When Ag7AsS6 (billingsleyite) is measured, the density is 5.96 g/cm³.

When CaMnSiO4 (glaucochroite) is measured, the density is 3.4 g/cm³.

Researchers measured PuO (fcc, X-ray density for Pu atomic weight 244) and found that its density is 14.17 g/cm³.

When In (distorted ccp) is measured, the density is 7.31 g/cm³.

Researchers measured Pb0.93La0.07(Zr0.65Ti0.35)0.9825O3 (ceramic) and found that its density is 7.84 g/cm³.

Researchers measured K5ThF9 (Cmc21, calculated from X-ray cell) and found that its density is 3.66 g/cm³.

When Sm (rhombohedral, 293 K) is measured, the density is 7.53 g/cm³.

When AlF(OH)2 (P21/c, zharchikhite, measured specific gravity) is measured, the density is 2.81 g/cm³.

Researchers measured LiI (theoretical density) and found that its density is 4.08 g/cm³.

When TeI (P-1, α, X-ray density) is measured, the density is 5.49 g/cm³.

When Ca2Si3O7(OH)2(H2O) (gyrolite, calculated from X-ray cell) is measured, the density is 2.4 g/cm³.

When Mg2CaCl6(H2O)12 (R-3, tachyhydrite) is measured, the density is 1.667 g/cm³.

Researchers measured Bi2Te4O11 (P21, chekhovichite, measured specific gravity) and found that its density is 6.88 g/cm³.

Researchers measured Sr (298 K) and found that its density is 2.542 g/cm³.

Researchers measured TiO2 (P42/mnm, rutile, from specific gravity) and found that its density is 4.23 g/cm³.

Researchers measured ZnAs2 (monoclinic) and found that its density is 5.08 g/cm³.